Measured properties

[measured] Fe2O3 (hematite (α), 298 K): formation enthalpy = -197.09 kcal/mol
[measured] CaC2: formation enthalpy = -13.15 kcal/mol
[measured] HgCd: formation enthalpy = -1.96 kcal/mol
[measured] MoS2: formation enthalpy = -64.96 kcal/mol
[measured] Ni(IO3)2(H2O)2 (II, 298 K): formation enthalpy = -263.9 kcal/mol
[measured] AgBr (II, 298 K): formation enthalpy = -23.78 kcal/mol
[measured] RuO2 (298 K): formation enthalpy = -72 kcal/mol
[measured] BaSO4: formation enthalpy = -339.4 kcal/mol
[measured] OsO4 (white): formation enthalpy = -93.4 kcal/mol
[measured] CaO (Fm-3m, rock salt): formation enthalpy = -151.7 kcal/mol
[measured] Mn3O4: formation enthalpy = -329 kcal/mol
[measured] UO3 (γ, 298 K): formation enthalpy = -293.5 kcal/mol